Q: What density has been measured for WC?
A: 15.7 g/cm³.

Q: What density has been measured for Zr (β, high-temperature phase, first solid formed on freezing)?
A: 6.45 g/cm³.

Q: What density has been measured for CdCr2S4 (Fd-3m, spinel)?
A: 4.23 g/cm³.

Q: What density has been measured for Er2GeO5?
A: 7.28 g/cm³.

Q: What density has been measured for BaBr2(H2O)2 (specific gravity)?
A: 3.69 g/cm³.

Q: What density has been measured for Tc (given as specific gravity)?
A: 11.5 g/cm³.

Q: What density has been measured for Ta (specific gravity 60/60 F, 289 K)?
A: 16.6 g/cm³.

Task: give the experimental result for Au (cast).
Answer: density 19.32 g/cm³

Task: give the experimental result for SrAg2Si2 (I4/mmm, ThCr2Si2 type, X-ray density).
Answer: density 5.94 g/cm³

Task: give the experimental result for Ge (298 K).
Answer: density 5.36 g/cm³

Q: What density has been measured for Ru (hexagonal, 298 K)?
A: 12.3 g/cm³.

Task: give the experimental result for AlN (whisker, given as specific gravity, 298 K).
Answer: density 3.3 g/cm³

Task: give the experimental result for Au0.665Cu0.335 (composition converted from percent taken as weight).
Answer: density 16.45 g/cm³

Task: give the experimental result for FeTiO3 (R-3, ilmenite, specific gravity of mineral).
Answer: density 4.7 g/cm³

Q: What density has been measured for BaSO4 (barite, average specific gravity of natural samples)?
A: 4.48 g/cm³.

Task: give the experimental result for K2GeF6 (hexagonal).
Answer: density 3.32 g/cm³

Task: give the experimental result for Co (fcc, 293 K).
Answer: density 8.7 g/cm³

Q: What density has been measured for Ca2Al2O5(H2O)4?
A: 2.27 g/cm³.

Q: What density has been measured for NaTh2(PO4)3 (Cc, monoclinic)?
A: 5.435 g/cm³.

Task: give the experimental result for NaAlSi3O8 (albite (low)).
Answer: density 2.605 g/cm³

Q: What density has been measured for NaAl2(AlSi3O10)(OH)2 (paragonite, specific gravity of mineral)?
A: 2.85 g/cm³.

Task: give the experimental result for LaB6 (cubic).
Answer: density 4.72 g/cm³

Task: give the experimental result for Fe0.9Ni0.1 (bcc, 298 K).
Answer: density 7.86 g/cm³

Task: give the experimental result for ThOSe (P4/nmm, PbFCl type, X-ray density).
Answer: density 9.49 g/cm³

Task: give the experimental result for Mg (99.97% pure).
Answer: density 1.74 g/cm³

Task: give the experimental result for Cu2FeSnS4 (stannite, mineral specific gravity).
Answer: density 4.4 g/cm³

Task: give the experimental result for Cd(CN)2 (cubic, 298 K).
Answer: density 2.23 g/cm³

Task: give the experimental result for P4S3 (Pnma).
Answer: density 2.03 g/cm³

Task: give the experimental result for UO3 (orthorhombic, theoretical density).
Answer: density 8.34 g/cm³

Task: give the experimental result for WO3 (P21/c, γ, monoclinic, distorted ReO3 type, 295 K).
Answer: density 7.21 g/cm³

Task: give the experimental result for KAlSi3O8 (orthoclase, specific gravity of mineral).
Answer: density 2.5 g/cm³

Q: What density has been measured for AgCl (rocksalt)?
A: 5.56 g/cm³.